Reported measurements

composition	microindentation hardness (experimental) [kgf/mm²]
Si (Fd-3m, diamond)	1000
Y2O3 (film, deposited at 721 °C, grain size 58 um, 298 K)	502
CdTe (zinc blende, 20 g load)	56
BaB6 (load 30 g)	3000
VN (cubic)	1310
Bi0.368Sb0.632 (polycrystal, equilibrium sample, composition converted from wt.%)	100
Bi0.297Sb0.703 (polycrystal, solid-solution grain in air-cooled alloy, composition from hardness calibration curve, 298 K)	93.2
VB2 (P6/mmm, C32, hexagonal, 50 g load)	2080
Cu2GeTe3 (tetragonal, usually 50 g load)	295
Cr2N (hexagonal)	1200
ThO2	945
In0.205Ga0.795As (load 20 g, extrapolated to crack-free impressions)	754.2